Task: give the experimental result for GaAs (at 488 nm).
Answer: extinction coefficient 0.486

Task: give the experimental result for SiO (at 400 nm).
Answer: extinction coefficient 0.2

Q: What extinction coefficient has been measured for Au (at 550 nm)?
A: 2.32.

Task: give the experimental result for Fe2O3 (film, at 550 nm, sol-gel dip coating, wavelength approximate).
Answer: extinction coefficient 0.14

Task: give the experimental result for MoSi2 (I4/mmm, at 619.9 nm, C11b, in the basal plane).
Answer: extinction coefficient 1.971

Task: give the experimental result for Ge (at 1550 nm).
Answer: extinction coefficient 0.00567

Q: What extinction coefficient has been measured for PbS (at 124 nm)?
A: 1.05.

Q: What extinction coefficient has been measured for Au (film, at 450 nm, vacuum-deposited thin film)?
A: 1.88.

Task: give the experimental result for Rh (at 1550 nm).
Answer: extinction coefficient 10.3

Q: What extinction coefficient has been measured for In (at 1560 nm, 298 K)?
A: 11.3.

Q: What extinction coefficient has been measured for FeS2 (at 550 nm)?
A: 3.12.

Q: What extinction coefficient has been measured for Bi (at 20.66 nm, 298 K)?
A: 0.151.

Q: What extinction coefficient has been measured for As50Se50 (amorphous, film, at 632.8 nm, after halogen lamp exposure)?
A: 0.041.

Task: give the experimental result for Cs3Sb (at 532 nm).
Answer: extinction coefficient 2.12

Q: What extinction coefficient has been measured for Au (film, at 1000 nm, evaporated, annealed at 400 C, 293 K)?
A: 6.71.

Task: give the experimental result for Fe (film, at 2500 nm, indicative, varies with preparation).
Answer: extinction coefficient 8.076

Task: give the experimental result for Fe2O3 (R-3c, at 589 nm, hematite, along c).
Answer: extinction coefficient 0.32

Q: What extinction coefficient has been measured for Pd (film, at 1610 nm)?
A: 8.589.

Task: give the experimental result for Pt (film, at 444 nm).
Answer: extinction coefficient 3.159

Task: give the experimental result for W (at 10000 nm, 300 K).
Answer: extinction coefficient 48.4

Task: give the experimental result for PbTe (film, at 1500 nm, indicative, varies with preparation).
Answer: extinction coefficient 0.358

Task: give the experimental result for Sn (film, at 10000 nm, white tin, 293 K).
Answer: extinction coefficient 46.4

Task: give the experimental result for CoSi2 (Fm-3m, film, at 1240 nm, fluorite, epitaxial MBE film).
Answer: extinction coefficient 5.695

Task: give the experimental result for FeS2 (Pa-3, at 496 nm, pyrite type).
Answer: extinction coefficient 3

Task: give the experimental result for Sn (Fd-3m, at 10000 nm, gray).
Answer: extinction coefficient 0.8

Q: What extinction coefficient has been measured for Ca (at 633 nm)?
A: 2.84.

Task: give the experimental result for As2Se3 (amorphous, at 618 nm).
Answer: extinction coefficient 0.099

Q: What extinction coefficient has been measured for C (at 633 nm, graphite, along c)?
A: 0.72.

Q: What extinction coefficient has been measured for Ag (at 500 nm)?
A: 3.1.

Task: give the experimental result for Au (at 1550 nm).
Answer: extinction coefficient 9.96

Task: give the experimental result for Pt (film, at 257.3 nm, electrolytically deposited).
Answer: extinction coefficient 1.65

Task: give the experimental result for Pt (at 633 nm).
Answer: extinction coefficient 4.17